Measured properties

Measurements on MgWO4 (P2/c, ceramic, wolframite, microwave frequency) yield a static permittivity of 13.5. By experiment, one obtains for Pb(Mg0.33333Nb0.66667)O3 (film, epitaxial film on SrRuO3/SrTiO3, at 10 kHz, along [001], 298 K) a static permittivity of 1100. Measurements on BaSm1.8La0.2Ti5O14 (ceramic, microwave frequency) yield a static permittivity of 90.7. By experiment, one obtains for ZrSiO4 (zircon, at 75 cm wavelength, in the basal plane) a static permittivity of 12.8. By experiment, one obtains for Al2O3 (sapphire, anisotropic, one of two principal values) a static permittivity of 9.4. Measurements on GaP (300 K) yield a static permittivity of 11.11. Measurements on Si (low temperature) yield a static permittivity of 11.7. Measurements on H2O (ice I, low-frequency limit, 243 K) yield a static permittivity of 99. Measurements on Al2O3 (sapphire) yield a static permittivity of 9.4. Measurements on SrTiO3 (along polar axis, 10 K) yield a static permittivity of 22500. Measurements on CaF2 (Fm-3m, fluorite, at 1 MHz) yield a static permittivity of 6.71. By experiment, one obtains for Ta2O5 (film, anodic oxide) a static permittivity of 25.